Values from experiment

- RuB2 (oP6, for B-Ru): bond length (lab-measured) 2.2 Å